Measured properties

Researchers measured CrVO4 (CrVO4 type, for Cr) and found that its ordered moment is 2.1 μB.